Values from experiment

compound	unit cell (lab-measured)
CrS (monoclinic)	a = 3.83 Å, b = 5.91 Å, c = 6.09 Å
HfFeSi (Co2Si type)	a = 6.32 Å, b = 3.91 Å, c = 7.12 Å
Sm2S3 (α)	a = 7.33 Å, b = 4 Å, c = 15.46 Å
Fe (Im-3m, δ, bcc, high-temperature phase)	a = 2.932 Å
Cu (Fm-3m, fcc)	a = 3.616 Å
NiFe2O4 (polycrystal, spinel, 298 K)	a = 8.338 Å
ZnO (hexagonal)	a = 3.243 Å, c = 5.195 Å
FeS2 (Pa-3, pyrite, natural mineral)	a = 5.429 Å
Mn1.8Co0.2VAl (Fm-3m, polycrystal, L2_1 Heusler, annealed, 298 K)	a = 5.877 Å
La0.75Sr0.25CrO3 (R-3c, powder, hexagonal axes)	a = 5.5 Å, c = 13.31 Å
Th3U(PO4)4P2O7 (powder)	a = 12.816 Å, b = 10.4 Å, c = 7.043 Å
Ag3Bi7S12 (benjaminite)	a = 13.25 Å, b = 4.05 Å, c = 20.25 Å